composition & method & Vickers hardness [GPa] \\
\hline
SiC (ceramic) & experiment & 25 \\
WC & experiment & 24.6 \\
(Na2O)0.10(B2O3)0.90 (amorphous, annealed glass, batch composition, load 245 mN, 293 K) & experiment & 2.99 \\
TiAl (polycrystal, nanocrystalline, maximum at 22 nm grain size, 300 K) & experiment & 11.8 \\
Al2O3 (polycrystal) & experiment & 18.3 \\
AgGe2P3 & experiment & 6.15 \\
(ZrO2)0.97(Y2O3)0.03 (P42/nmc, ceramic, tetragonal, 98% dense, 10 kg load, 250 nm grains, 298 K) & experiment & 13.5 \\
TiB2 (ceramic, hot-pressed at 1650 C, 94.4% dense, 298 K) & experiment & 21.2 \\